Experimental results

| composition | unit cell, experimental |
|---|---|
| Cs2PtCl6 (Fm-3m, K2PtCl6 type (J1_1)) | a = 10.19 Å |